Values from experiment

As measured, Be(OH)2 (β, 298 K) is found to have a formation enthalpy of -902 kJ/mol.

TiBr3 (298 K) was studied experimentally, and its formation enthalpy equals -552 kJ/mol.

As measured, ErCl3 (298 K) is found to have a formation enthalpy of -999 kJ/mol.

AuI (298 K) was studied experimentally, and its formation enthalpy equals 0.84 kJ/mol.

MnF2 (298 K) was studied experimentally, and its formation enthalpy equals -795 kJ/mol.

SiC (β, cubic, 298 K) was studied experimentally, and its formation enthalpy equals -65 kJ/mol.

OsO4 was studied experimentally, and its formation enthalpy equals -402 kJ/mol.

As measured, CdGeAs2 is found to have a formation enthalpy of -65 kJ/mol.

As measured, ScCl3 (298 K) is found to have a formation enthalpy of -925 kJ/mol.

BN (h-BN (graphite-like hexagonal), 298 K) was studied experimentally, and its formation enthalpy equals -251 kJ/mol.

NH4ReO4 (298 K) was studied experimentally, and its formation enthalpy equals -946 kJ/mol.

As measured, Ca4Al2(OH)14(H2O)4 (AFm, 298 K) is found to have a formation enthalpy of -7660 kJ/mol.

As measured, AgZn (Pm-3m, β-brass (B2), 298 K) is found to have a formation enthalpy of -6.3 kJ/mol.

Ag2S was studied experimentally, and its formation enthalpy equals -35 kJ/mol.

As measured, Cu2O (298 K) is found to have a formation enthalpy of -168 kJ/mol.

GaP (relative to white phosphorus, 298 K) was studied experimentally, and its formation enthalpy equals -122 kJ/mol.